- NpF6 (298 K): heat capacity (measured) 40 cal/(mol K)
- LiOH (298 K): heat capacity (measured) 12 cal/(mol K)
- SiS2 (298 K): heat capacity (measured) 19 cal/(mol K)
- GaSb (298 K): heat capacity (measured) 12 cal/(mol K)